Values from experiment

formula	effective paramagnetic moment (lab-measured) [μB]
Co2HfSn (Fm-3m, L2_1, for Co)	1.66
GdPdIn (Fe2P type, for Gd)	7.73